Laboratory data

Mn3Ge (noncollinear inverse-triangular spin structure) | experimental | magnetic order antiferromagnetic
YTiO3 (Pnma, perovskite, weak antiferromagnetic components GxAy) | experimental | magnetic order ferromagnetic
SmNi3MnB (metamagnetic transition at lower temperature) | experimental | magnetic order ferromagnetic
YMnO3 (P63cm, hexagonal, Mn spins) | experimental | magnetic order antiferromagnetic
MnS (F-43m, B3 (sphalerite), third kind ordering) | experimental | magnetic order antiferromagnetic
Pr2NiCrO6 (hydrothermal, orthorhombic, from room-temperature hysteresis, 298 K) | experimental | magnetic order ferromagnetic
Eu0.995La0.005B6 | experimental | magnetic order ferromagnetic
YbNi3 | experimental | magnetic order ferrimagnetic
Nd0.5Sr0.5MnO3 (charge-ordered below Neel temperature, ferromagnetic metal above it) | experimental | magnetic order antiferromagnetic
Sr(Cu0.99Zn0.01)2O3 | experimental | magnetic order antiferromagnetic
HoTiO3 (non-collinear) | experimental | magnetic order ferrimagnetic
NiZrF6(H2O)6 | experimental | magnetic order ferromagnetic
Bi0.5Pb0.5Fe0.5Ti0.5O3 (ceramic) | experimental | magnetic order antiferromagnetic
Cr (Im-3m, bcc, sinusoidally modulated spin density wave) | experimental | magnetic order antiferromagnetic
Co0.84Fe0.16 | experimental | magnetic order ferromagnetic
Er0.75Tb0.25 (conical, helical basal plane component) | experimental | magnetic order ferromagnetic